Reported measurements

By experiment, one obtains for Ba2Si2TiO8 (fresnoite, adiabatic, 298 K) a bulk modulus of 77.6 GPa.
By experiment, one obtains for Mg2SiO4 (Pnma, forsterite, adiabatic, 298 K) a bulk modulus of 128.8 GPa.
Measurements on NiS (powder, NiAs type, isothermal) yield a bulk modulus of 156 GPa.
Measurements on AgBr (face centered cubic) yield a bulk modulus of 44.03 GPa.
Measurements on Nd (isothermal, 298 K) yield a bulk modulus of 32.7 GPa.
Measurements on I (isothermal, 298 K) yield a bulk modulus of 8.37 GPa.
By experiment, one obtains for Fe2SiO4 a bulk modulus of 139 GPa.
By experiment, one obtains for KCoF3 (Pm-3m, perovskite, adiabatic, 298 K) a bulk modulus of 77.3 GPa.